Experimental results

composition & method & bulk modulus [GPa] \\
\hline
TiO2 (rutile, adiabatic) & experiment & 212 \\
MgO (Fm-3m, periclase) & experiment & 160 \\
MgO (Fm-3m, rock-salt, extrapolated to the athermal limit) & experiment & 167 \\
Rb (derived from single-crystal elastic constants, 80 K) & experiment & 2.6 \\